By experiment, one obtains for Cr (973 K) a thermal conductivity of 0.65 W/(cm K).
By experiment, one obtains for Mo (technically pure, 298 K) a thermal conductivity of 1.41 W/(cm K).